Q: What melting point has been measured for GaSb (ZnS type)?
A: 712 °C.

Task: give the experimental result for Na2SeO4.
Answer: melting point 777 °C

Task: give the experimental result for KO2.
Answer: melting point 510 °C

Task: give the experimental result for YBa2Cu3O7 (incongruent (peritectic decomposition), in air, oxygen content nominal).
Answer: melting point 1000 °C

Q: What melting point has been measured for Li3ZrF7 (congruent)?
A: 662 °C.

Q: What melting point has been measured for Li2Nb8O21?
A: 1250 °C.

Q: What melting point has been measured for SF4?
A: -128 °C.

Task: give the experimental result for Tl9BiTe6 (I4/mcm, polycrystal, congruent).
Answer: melting point 540 °C

Task: give the experimental result for Br2O (solid, decomposes above -40 C).
Answer: melting point -17.5 °C

Q: What melting point has been measured for ThB6 (Pm-3m, CaB6 type, approximate)?
A: 2450 °C.

Q: What melting point has been measured for RbBr?
A: 681 °C.

Task: give the experimental result for NaNO3.
Answer: melting point 316 °C